In the laboratory, YBa2Cu3O6.92 (optimal oxygen content) shows a superconducting temperature of 93 K.
According to lab measurements, YBa2Cu3O7 (oxygen content 7-δ) has a superconducting temperature of 93 K.
According to lab measurements, YBa2Cu3O7 (approximate, oxygen content about 7) has a superconducting temperature of 92 K.
According to lab measurements, Na2CsC60 (fcc, sample No. 1, a = 14.132 A) has a superconducting temperature of 10.5 K.